[measured] Eu0.5Gd0.5Se (polycrystal): Curie-Weiss temperature = 20 K
[measured] UO2Br: Curie-Weiss temperature = -200 K
[measured] Nd1.1Fe4B4 (approximate): Curie-Weiss temperature = 13 K
[measured] CaLaMnTiO6 (distorted perovskite): Curie-Weiss temperature = 100 K
[measured] MnS (F-43m, ZnS type (zincblende)): Curie-Weiss temperature = -980 K
[measured] ZrZn2 (Fd-3m, cubic): Curie-Weiss temperature = 33 K
[measured] MnSb (P63/mmc, NiAs type): Curie-Weiss temperature = 600 K
[measured] CsMn0.5Ni0.5F3 (6H): Curie-Weiss temperature = -129 K
[measured] LaSrFe0.4Ni0.6O4 (powder, K2NiF4 type, Curie-Weiss fit above 300 K): Curie-Weiss temperature = -1000 K
[measured] Eu0.96Fe4Sb12 (Im-3, filled skutterudite): Curie-Weiss temperature = -18 K
[measured] Fe2As (P4/nmm): Curie-Weiss temperature = -90 K
[measured] GdC2: Curie-Weiss temperature = 41.3 K
[measured] Tb2O2Bi (polycrystal): Curie-Weiss temperature = -28.5 K
[measured] DyPdSn (Pnma, TiNiSi type): Curie-Weiss temperature = -2 K
[measured] CoCl2 (in the basal plane): Curie-Weiss temperature = 27.2 K
[measured] Er (powder): Curie-Weiss temperature = 40 K
[measured] Ce (Fm-3m, γ, polycrystal or average): Curie-Weiss temperature = -50 K
[measured] TbVO3 (distorted perovskite, annealed sample): Curie-Weiss temperature = -5 K
[measured] Tb5Si2Ge2 (P21/c, polycrystal, monoclinic Gd5Si2Ge2 type): Curie-Weiss temperature = 101.1 K
[measured] UNi2Ge2 (I4/mmm, ThCr2Si2 type): Curie-Weiss temperature = -70.7 K
[measured] HoMn6Sn6: Curie-Weiss temperature = 157 K
[measured] KMnF4 (powder): Curie-Weiss temperature = -27 K
[measured] CeAl2: Curie-Weiss temperature = -33 K
[measured] Er2Ti2O7 (Fd-3m, pyrochlore): Curie-Weiss temperature = -24 K
[measured] PrFe4P12 (Im-3, filled skutterudite): Curie-Weiss temperature = -16.5 K
[measured] EuEr2S4 (Pnma, CaFe2O4 type): Curie-Weiss temperature = -12 K
[measured] Gd2Ti2O7: Curie-Weiss temperature = -9.9 K
[measured] NdRu4As12 (Im-3, filled skutterudite, Curie-Weiss fit above 60 K): Curie-Weiss temperature = -37.5 K
[measured] MgV2O4 (Fd-3m, spinel): Curie-Weiss temperature = -750 K
[measured] Ho (polycrystalline or average): Curie-Weiss temperature = 83 K
[measured] NH4FeCl3 (fit above 80 K): Curie-Weiss temperature = 3 K
[measured] Nd2(SO4)3 (fit at 83-373 K, diamagnetic correction): Curie-Weiss temperature = -42 K